Measured properties

Q: What hole mobility has been measured for AlAs (relatively pure samples, Hall, 300 K)?
A: 105 cm²/(V s).

Q: What hole mobility has been measured for Cu2FeSnSe4 (film, 8e+20 carriers per cm³, p-type, polycrystalline, spray pyrolysis, post-selenized, Hall)?
A: 4.58 cm²/(V s).

Task: give the experimental result for C (Fd-3m, diamond, high-purity natural type IIa, drift, 298 K).
Answer: hole mobility 2100 cm²/(V s)

Q: What hole mobility has been measured for PbTe (film, 7.8e+16 carriers per cm³, p-type, epitaxial on BaF2, unimplanted, 300 K)?
A: 720 cm²/(V s).

Q: What hole mobility has been measured for GaSb (F-43m, zinc blende, 300 K)?
A: 1420 cm²/(V s).

Q: What hole mobility has been measured for Si (1e+17 carriers per cm³, p-type, acceptor density 1e17 cm-3)?
A: 350 cm²/(V s).

Q: What hole mobility has been measured for Sb2Te3 (R-3m, film, 2.2e+19 carriers per cm³, p-type, 121 nm thick epitaxial film, in the basal plane, Hall, 298 K)?
A: 305 cm²/(V s).

Q: What hole mobility has been measured for GeFe2O4 (Fd-3m, spinel, p-type, paramagnetic range, Hall, 200 to 320 K)?
A: 2 cm²/(V s).

Task: give the experimental result for C (film, diamond, homoepitaxial film, highest value reported).
Answer: hole mobility 850 cm²/(V s)

Q: What hole mobility has been measured for CdSe (intrinsic, 300 K)?
A: 10 cm²/(V s).

Task: give the experimental result for C (film, diamond, B-doped homoepitaxial film on (100), maximum mobility, 300 K hole density 2.3e15 cm-3, 400 K).
Answer: hole mobility 100 cm²/(V s)

Task: give the experimental result for Si (bulk, approximate, 298 K).
Answer: hole mobility 450 cm²/(V s)

Task: give the experimental result for IrSb3 (1.1e+19 carriers per cm³, skutterudite, 298 K).
Answer: hole mobility 1320 cm²/(V s)

Q: What hole mobility has been measured for Ge (film, 1e+16 carriers per cm³, p-type, 400 nm epitaxial layer on ultra-thin SOI, cyclic annealed, 1e8 cm-2 threading dislocations)?
A: 1200 cm²/(V s).

Q: What hole mobility has been measured for Si (amorphous, hydrogenated a-Si:H)?
A: 0.05 cm²/(V s).

Q: What hole mobility has been measured for ZnSnP2 (5e+16 carriers per cm³, p-type)?
A: 55 cm²/(V s).